Gd (α) | measured | magnetic order ferromagnetic
AgCrO2 (R-3m, delafossite, 120° spin structure) | measured | magnetic order antiferromagnetic
Fe2SiO4 (olivine) | measured | magnetic order antiferromagnetic
TbP (cubic) | measured | magnetic order antiferromagnetic
FePS3 (C2/m, zigzag-chain spin arrangement) | measured | magnetic order antiferromagnetic
Sc2FeRu5B2 (P4/mbm, Ti3Co5B2 type) | measured | magnetic order antiferromagnetic
CrPt3 (Pm-3m, Cu3Au type, atomically ordered) | measured | magnetic order ferrimagnetic
TbCoO3 (orthorhombic) | measured | magnetic order antiferromagnetic
CeB6 (coexists with antiferroquadrupolar order, zero field) | measured | magnetic order antiferromagnetic
Fe0.5Mn0.5 (Fm-3m, γ (fcc)) | measured | magnetic order antiferromagnetic
Mn0.45Fe0.55NiGe0.25Si0.75 (Pnma, polycrystal, TiNiSi type, melt-spun ribbon, low-temperature phase) | measured | magnetic order ferromagnetic
NdCu3Fe4O12 (Im-3, A-site-ordered quadruple perovskite) | measured | magnetic order antiferromagnetic
Co (cubic) | measured | magnetic order ferromagnetic
Mn0.487Zn0.699Fe1.814O4 (powder, franklinite (spinel), natural sample) | measured | magnetic order ferrimagnetic
SmNiO3 (orthorhombic) | measured | magnetic order antiferromagnetic
HoNi2Si2 | measured | magnetic order antiferromagnetic